Experimental results

In the laboratory, Nd2(SO4)3(H2O)8 (298 K) shows a density of 2.85 g/cm³.

In the laboratory, Fe2(SO4)3(H2O)9 (hexagonal, 298 K) shows a density of 2.1 g/cm³.

In the laboratory, HgI2 (300 K) shows a density of 6.4 g/cm³.

According to lab measurements, PbTeO3 (tetragonal, calculated from X-ray cell) has a density of 7.54 g/cm³.

According to lab measurements, Mg (solid at the melting point) has a density of 1.65 g/cm³.

According to lab measurements, Pd3Pb2Se2 (directly measured, not X-ray) has a density of 9.89 g/cm³.

According to lab measurements, Hg4Cl2O3 (given as specific gravity) has a density of 7.93 g/cm³.

According to lab measurements, Ag8GeS6 (argyrodite, natural mineral, Colquechaca, 0.10% Sn) has a density of 6.235 g/cm³.

In the laboratory, SiO2 (amorphous, fused silica, Corning 7957) shows a density of 2.203 g/cm³.

According to lab measurements, SrSeO4 (orthorhombic, 298 K) has a density of 4.25 g/cm³.

According to lab measurements, TiSi (orthorhombic, printed as specific gravity) has a density of 4.34 g/cm³.

In the laboratory, Al2O3 (ceramic, 99.9% pure, translucent) shows a density of 3.99 g/cm³.

According to lab measurements, ZrB12 (fcc) has a density of 3.63 g/cm³.

According to lab measurements, HgSe (F-43m, tiemannite, calculated from X-ray cell) has a density of 8.239 g/cm³.

According to lab measurements, Na6(SO4)2ClF (sulfohalite) has a density of 2.51 g/cm³.

In the laboratory, ThSi (Pnma, FeB type) shows a density of 9.08 g/cm³.

According to lab measurements, Pu (ε, 763 K) has a density of 16.48 g/cm³.

In the laboratory, BaZrO3 (cubic, theoretical (X-ray) density) shows a density of 6.26 g/cm³.

In the laboratory, Fe (Im-3m, α (bcc), given as specific gravity) shows a density of 7.876 g/cm³.

In the laboratory, LiCl (Fm-3m, rock salt, X-ray density, 295 K) shows a density of 2.068 g/cm³.

According to lab measurements, Al2Si4O10(OH)2 (pyrophyllite) has a density of 2.85 g/cm³.

According to lab measurements, Al2O3 (R-3c, ceramic, corundum, >99.8% pure, 1.7 um grains) has a density of 3.98 g/cm³.

According to lab measurements, Na2CO3 (298 K) has a density of 2.5 g/cm³.

According to lab measurements, Mg6Cr2(OH)16CO3(H2O)4 (stichtite, natural massive mineral from Quebec) has a density of 2.16 g/cm³.

In the laboratory, Se (α, monoclinic) shows a density of 4.5 g/cm³.

According to lab measurements, BaSO4 (powder, barite, X-ray (calculated from cell) density) has a density of 4.47 g/cm³.

In the laboratory, YF3 (Pnma, orthorhombic) shows a density of 5.069 g/cm³.

In the laboratory, ZnAl2Te4 (I-4, defect chalcopyrite, structure uncertain) shows a density of 4.95 g/cm³.

In the laboratory, Ba2Cr4GeSe10 (triclinic, calculated from X-ray cell) shows a density of 5.456 g/cm³.

According to lab measurements, ZnO (P63mc, wurtzite) has a density of 5.6768 g/cm³.

In the laboratory, Ca(H2PO2)2 (C2/c, monoclinic) shows a density of 2.02 g/cm³.

According to lab measurements, VN0.38 (powder, hexagonal β, 298 K) has a density of 5.967 g/cm³.